formula	linear thermal expansion coefficient (measured) [10⁻⁶/K]
Ni (82 to 289 K)	10
Al2O3 (1073 K)	8.5
BaZr4P6O24 (along a)	5.4
CaB6 (298 to 1273 K)	5.8
MoC (hexagonal)	5.8
Ga2O3 (β, mean, above room temperature, along [010])	3.4
Mg (in the basal plane)	24
La0.6Sr0.4Co0.2Fe0.8O3 (perovskite, temperature range not clearly stated)	15